Measured properties

Measurements on Sb (solid III, 298 K) yield a heat capacity of 25.23 J/(mol K). Measurements on CuSO4(H2O)5 yield a heat capacity of 280 J/(mol K). By experiment, one obtains for Hf (hcp, 293 K) a heat capacity of 26.1 J/(mol K). By experiment, one obtains for Al2O3 (film, plasma-sprayed coating, 303 K) a heat capacity of 79.5 J/(mol K). By experiment, one obtains for TiC (ceramic) a heat capacity of 31.2 J/(mol K). Measurements on Sb (mean over 0-100 C, 273 to 373 K) yield a heat capacity of 25 J/(mol K). By experiment, one obtains for MnO2 (pyrolusite, 298.15 K) a heat capacity of 54.02 J/(mol K). Measurements on CaSO4(H2O)2 (gypsum, 298 K) yield a heat capacity of 190 J/(mol K). Measurements on LiOH(H2O) (298 K) yield a heat capacity of 79.5 J/(mol K). Measurements on U (α, 293 K) yield a heat capacity of 26.9 J/(mol K). By experiment, one obtains for Be (polycrystal, commercial sheet) a heat capacity of 16.78 J/(mol K). Measurements on TiH2 (298.16 K) yield a heat capacity of 30.69 J/(mol K). By experiment, one obtains for Sn (at about 50 C, 323 K) a heat capacity of 27.3 J/(mol K). Measurements on Ti (293 K) yield a heat capacity of 25.2 J/(mol K). Measurements on Zr (298 K) yield a heat capacity of 25.44 J/(mol K). By experiment, one obtains for H2O (ice, 273 K) a heat capacity of 34.8 J/(mol K). By experiment, one obtains for Pb3O4 (292.6 K) a heat capacity of 144 J/(mol K). Measurements on UAs2 (tetragonal, 298 K) yield a heat capacity of 79.96 J/(mol K). By experiment, one obtains for MgO a heat capacity of 38.2 J/(mol K). Measurements on AlN (300 K) yield a heat capacity of 32.8 J/(mol K). Measurements on MgCl2(H2O)6 (C2/m, bischofite, 298 K) yield a heat capacity of 315.8 J/(mol K). Measurements on PbCO3 (Pnma, cerussite) yield a heat capacity of 91 J/(mol K). Measurements on FeS2 (Pa-3, pyrite, 301 K) yield a heat capacity of 61.2 J/(mol K). Measurements on Ag2SO4 (298 K) yield a heat capacity of 131.4 J/(mol K).